Reported measurements

[measured] CaO: heat of fusion = 79 kJ/mol
[measured] Ni (Fm-3m, fcc): heat of fusion = 18 kJ/mol